What is the band gap of MoC0.5? It has none, as it is a metal. MoAl3 is a metal, with no band gap. The band gap of MoB2 is 0 eV, as it is metallic. Another example is Zn2Mo3O8, with a band gap of around 1.9 eV.